formula & method & elastic constant C44 [GPa] \\
\hline
Ti (73 K) & experiment & 50.5 \\
Ti0.7163Cr0.2837 (β, brine quenched, 298 K) & experiment & 47.7 \\
NaCl & experiment & 13.4 \\
SiO2 (α-quartz) & experiment & 57.1 \\
Au (cubic) & experiment & 41.5 \\
NiAl (Pm-3m, B2) & experiment & 112.1 \\
LiTaO3 (constant electric field, 298 K) & experiment & 94 \\
Mo (Im-3m, bcc, 298 K) & experiment & 109.2 \\
Na (isothermal, 90 K) & experiment & 6.18 \\
HgIn2Te4 (I-42m, defect stannite, 77 K or room temperature) & experiment & 21.4 \\
Mo0.65Re0.35 (Im-3m, bcc, 300 K) & experiment & 135 \\
NaCl (4 K) & experiment & 13.37 \\
Mn2SiO4 (600 K) & experiment & 42.5 \\
HfC (Fm-3m, B1 NaCl, 298 K) & experiment & 180 \\
SiO2 (amorphous, fused quartz, 291 K) & experiment & 30.5 \\
BaF2 (cubic, 298 K) & experiment & 25.68 \\
Fe (α, adiabatic, 298 K) & experiment & 117 \\
Na (adiabatic, 298 K) & experiment & 4.2 \\
LiF & experiment & 64.9 \\
Si (cubic) & experiment & 79.7 \\
MgSiO3 (enstatite, 298 K) & experiment & 78 \\
InP (F-43m, zinc blende, 300 K) & experiment & 44.2 \\
FeCr2O4 (chromite, 298 K) & experiment & 116.7 \\